Values from experiment

Task: give the experimental result for CaS (for Ca-S).
Answer: bond length 2.843 Å

Task: give the experimental result for FeSbS (P21/c, arsenopyrite type, for Sb-S).
Answer: bond length 2.613 Å

Task: give the experimental result for KAlSi3O8 (P-1, microcline, mean of T2o site, for Si-O).
Answer: bond length 1.611 Å

Task: give the experimental result for ICl (β, longer of two intramolecular bonds, for I-Cl).
Answer: bond length 2.44 Å

Q: What bond length has been measured for BaNi(CN)4(H2O)4 (C1-N1, within cyanide, for C-N)?
A: 1.145 Å.

Task: give the experimental result for Y (α, hP2, for Y-Y, 298 K).
Answer: bond length 3.557 Å

Q: What bond length has been measured for Mn (Im-3m, δ (bcc), for Mn-Mn, 1413 K)?
A: 2.67 Å.

Q: What bond length has been measured for LiVO3 (pyroxene, mean over M2 octahedral site, for Li-O)?
A: 2.284 Å.

Q: What bond length has been measured for IrO2 (rutile type, the other two bonds of the octahedron, for Ir-O)?
A: 1.958 Å.

Task: give the experimental result for Ti2AlC (211 MAX phase, for Ti-C, 400 K).
Answer: bond length 2.119 Å

Task: give the experimental result for CsCuCl3 (shortest equatorial bonds of elongated CuCl6 octahedron, for Cu-Cl).
Answer: bond length 2.28 Å

Q: What bond length has been measured for AgSCN (for Ag-N)?
A: 2.223 Å.

Task: give the experimental result for Nd2(SO4)3(H2O)8 (to O(3), one of eight Nd-O, for Nd-O).
Answer: bond length 2.434 Å

Q: What bond length has been measured for Am (P63/mmc, α, 4H, for Am-Am, 293 K)?
A: 3.4504 Å.

Q: What bond length has been measured for CoSb2 (P21/c, arsenopyrite type, shorter, bonding metal-metal distance, for Co-Co, 298 K)?
A: 3.04 Å.

Q: What bond length has been measured for Fe3Se4 (C2/m, powder, monoclinic, pseudo NiAs type, shortest, Fe(2)-Se(2), for Fe-Se, 372 K)?
A: 2.417 Å.